Ni0.64Zn0.36Fe2O4 (Fd-3m, spinel) | lab-measured | Curie temperature 350 °C
Co67Ni3Fe4Mo2B12Si12 (amorphous) | lab-measured | Curie temperature 365 °C
Fe81Ga19 | lab-measured | Curie temperature 675 °C
Fe | lab-measured | Curie temperature 774 °C